- Pb0.2832Tl0.7168 (200 K): bulk modulus (experimental) 39.4 GPa